Laboratory data

Experiment gives OsSe2 a cohesive energy of 4.42 eV per atom. Experiment gives Al (heat of sublimation at 298 K, 298 K) a cohesive energy of 3.36 eV per atom. Experiment gives Pb (corrected to 0 K, 0 K) a cohesive energy of 2.03 eV per atom. Experiments find that W (bcc) has a cohesive energy of 8.66 eV per atom.